compound & method & Young's modulus [GPa] \\
\hline
Fe78Si10B12 (amorphous) & experiment & 126 \\
Fe (Im-3m, bcc) & experiment & 192 \\
C (diamond, 298 K) & experiment & 1035 \\
Al2O3 ((111) face, sapphire) & experiment & 433.1 \\
MoS2 (film, about 105 nm film on silicon oxide, penetration depth 0-90 nm) & experiment & 136 \\
Mg (P63/mmc, HCP, 298 K) & experiment & 45 \\
H2O (ice, 269 K) & experiment & 9.7 \\
Sc (P63/mmc, α, hcp, 300 K) & experiment & 75.2 \\
PbMg0.2267Nb0.4533Ti0.32O3 (Y1, perpendicular to poling axis) & experiment & 24.8 \\
Ni0.5Fe0.5 (nominal 50% Ni) & experiment & 160 \\
Pd77.5Cu6Si16.5 (amorphous, 298 K) & experiment & 88.8 \\
UO2 (300 K) & experiment & 220 \\
Au (293 K) & experiment & 77 \\
Al3Ti (I4/mmm, D0_22) & experiment & 215.7 \\
Au (Fm-3m, fcc, 293 K) & experiment & 77 \\
Ge28Sb12Se60 (amorphous) & experiment & 21.377 \\
Mo (bcc, average) & experiment & 324 \\
Pb0.47Sn0.53Te (Fm-3m, NaCl type, along [110], 298 K) & experiment & 46.2 \\
C (diamond) & experiment & 1040 \\
Si0.8Ge0.2 (polycrystal, n-type, spark plasma sintered) & experiment & 141 \\
Si ((100) face, indentation modulus on (100) face) & experiment & 174 \\
Hf0.25Zr0.75NiSn0.99Sb0.01 (F-43m, polycrystal, half-Heusler, n-type, nanograined, hot-pressed) & experiment & 186.5 \\
Cu (polycrystal, electrodeposited, fluoborate bath, fibrous) & experiment & 83.36 \\
Pd (99.5% purity) & experiment & 117 \\